| composition | heat of fusion [kJ/mol], measured |
|---|---|
| MgF2 (P42/mnm, sellaite) | 58.7 |
| Y (cubic) | 11.4 |